[measured] Fe0.25Co0.25Ni0.5 (K1, 473 K): magnetic anisotropy constant = 0.0004 MJ/m³
[measured] Co (P63/mmc, film, hcp, K1, average of two films): magnetic anisotropy constant = 0.44 MJ/m³
[measured] Co0.7Zn0.3Fe2O4 (223 K): magnetic anisotropy constant = 0.12 MJ/m³
[measured] Fe2.990O4 (K1, 200 K): magnetic anisotropy constant = -0.014 MJ/m³
[measured] Co0.5Fe0.5 (cubic, K1, 298 K): magnetic anisotropy constant = -0.0068 MJ/m³
[measured] CrO2: magnetic anisotropy constant = 0.02 MJ/m³
[measured] Co0.795Cr0.205 (film, approximate, perpendicular uniaxial anisotropy): magnetic anisotropy constant = 0.12 MJ/m³
[measured] Ga0.92Mn0.08As (ZnSe type): magnetic anisotropy constant = 0.002 MJ/m³